Q: What density has been measured for NaBO2(H2O)4 (triclinic, given as specific gravity)?
A: 1.743 g/cm³.

Task: give the experimental result for Er6Ga1.5Ni2.5 (I4/mcm, powder, Y3Rh2 type, X-ray density).
Answer: density 9.14 g/cm³

Q: What density has been measured for FeSi2?
A: 4.74 g/cm³.

Q: What density has been measured for Mn2SiSe4 (orthorhombic)?
A: 4.66 g/cm³.